Experiment gives NH4H2PO4 (at 694.3 nm, d36) a second-harmonic coefficient of 0.53 pm/V.

Experiment gives HIO3 (at 1064 nm, α, d14) a second-harmonic coefficient of 8.3 pm/V.